Experimental results

When FePO4 (powder, heterosite) is measured, the unit cell is a = 5.809 Å, c = 4.817 Å.

When SiC (75R) is measured, the unit cell is a = 3.073 Å, c = 188.5 Å.

When YbCH0.5 (Fm-3m, fcc, NaCl type, composition limits not known) is measured, the unit cell is a = 4.974 Å.

When Be(PO3)2 (polymorph III, orthorhombic, 392 K) is measured, the unit cell is a = 9.968 Å, b = 10.08 Å, c = 8.692 Å.